Experimental results

| composition | core-level binding energy [eV], experimental |
|---|---|
| Sr0.86Ce0.14FeO3 (powder, perovskite, O 1s, lattice oxygen component, oxygen-deficient (3-delta), for O) | 529.3 |
| BiVO4 (powder, monoclinic scheelite, 1s, lattice oxygen component, for O) | 529.76 |
| Cr (2p3/2, for Cr) | 574.6 |
| Tb(OH)3 (3d3/2, relative to vacuum level, for Tb) | 1284 |
| YBa2Cu3O7 (powder, 2p3/2, surface contaminated, for Cu) | 932.9 |
| Re (3s1/2, for Re) | 2932 |
| I (3d5/2, for I) | 620 |
| Tb (5p3/2, for Tb) | 22.6 |
| V (M2,3 (3p), for V) | 38 |
| Mo (4s, for Mo) | 63.2 |
| Sn (4d3/2, for Sn) | 24.9 |
| Yb (Fm-3m, fcc, 5p1/2, for Yb) | 30.1 |
| Ti3O5 (Ti 2p3/2, for Ti) | 457.6 |
| Ti2O3 (2p3/2, for Ti) | 456.7 |
| KNO3 (2p3/2, for K) | 292.9 |
| Cd0.5Mn0.5Te (Cd 3d5/2, for Cd) | 404.7 |
| Zn (3p1/2, apparently relative to vacuum level, for Zn) | 95.6 |
| Ga (2p3/2, relative to Fermi level, for Ga) | 1116.7 |
| BaTiO3 (2p3/2, O 1s set at 531.0 eV, for Ti) | 459.8 |
| Tl (5p1/2, for Tl) | 94.5 |
| Os (3p1/2, for Os) | 2792 |
| GaP (2p, for P) | 128.7 |
| Cd (4s, for Cd) | 109.4 |
| NiAl2O4 (Ni 2p3/2, for Ni) | 856.3 |
| Ra (4f5/2, for Ra) | 299 |
| MnF2 (3p, 7P term, relative to valence band top, for Mn) | 46.76 |
| Ni2P (2p3/2, for P) | 129.5 |
| Si (2p1/2, relative to Fermi level, for Si) | 99.8 |
| La1.85Sr0.15CuO4 (2p3/2 main line (3d10 ligand-hole final state), for Cu) | 933 |
| Ni (3p1/2, for Ni) | 67 |
| Cd(OH)2 (film, Cd 3d5/2, sputter-cleaned, partially transformed into CdO, for Cd) | 405 |
| ZnCu0.2Ni0.5Mn1.3O4 (Fd-3m, ceramic, spinel, 2p3/2, Cu+ on A site, minor peak, for Cu) | 930.8 |